## Sn2P2S6 (at 633 nm, r111, unclamped (free), 298 K)
Lab-measured results
Pockels coefficient: 174 pm/V

## LiNbO3 (at 633 nm, r51, unclamped)
Lab-measured results
Pockels coefficient: 32 pm/V

## ZnS
Lab-measured results
Pockels coefficient: 1.5 pm/V

## SiO2 (at 630 nm, point group 32, r11)
Lab-measured results
Pockels coefficient: 0.29 pm/V

## KH2PO4 (at 633 nm, tetragonal, r41, unclamped)
Lab-measured results
Pockels coefficient: 8 pm/V

## KNbO3 (perovskite, orthorhombic mm2, r42)
Lab-measured results
Pockels coefficient: 380 pm/V

## KH2PO4 (at 633 nm, r63)
Lab-measured results
Pockels coefficient: 11 pm/V

## LiTaO3 (at 633 nm, r33, clamped (high frequency))
Lab-measured results
Pockels coefficient: 36 pm/V

## Pb3MgNb2O9 (at 630 nm, field-induced tetragonal 4mm, r33, linearised, bias above 4 kV/cm along [001], 298 K)
Lab-measured results
Pockels coefficient: 167 pm/V

## RbH2PO4 (tetragonal, point group -42m, r63, unclamped)
Lab-measured results
Pockels coefficient: 16 pm/V

## LiNbO3 (r42)
Lab-measured results
Pockels coefficient: 30 pm/V

## CuCl (at 633 nm, cubic (-43m), r41)
Lab-measured results
Pockels coefficient: 3.6 pm/V